Experimental results

compound & method & cohesive energy [kJ/mol] \\
\hline
Al (0 K) & experiment & 327.6 \\
Bi (enthalpy of formation of gaseous atoms at 298 K, 298 K) & experiment & 209.2 \\
Si (enthalpy of atomization at 298.15 K, 298.15 K) & experiment & 455.6 \\
Th (enthalpy of atomisation at 298 K, 298 K) & experiment & 602 \\